Laboratory data

Task: give the experimental result for ZnFe2O4 (spinel).
Answer: Néel temperature 9.5 K